- NiO (fcc cation lattice): magnetic order (experimental) antiferromagnetic